Reported measurements

- La0.7Ca0.3MnO3 (approximate; paramagnetic insulator to ferromagnetic metal transition): Curie temperature (lab-measured) 250 K
- Fe48.6Ni51.4 (fcc): Curie temperature (lab-measured) 773 K
- Fe79Pd1B20 (amorphous): Curie temperature (lab-measured) 673 K
- Gd4.9Ti0.1Si2Ge2 (Pnma, polycrystal, orthorhombic Gd5Si4 type, on heating): Curie temperature (lab-measured) 299 K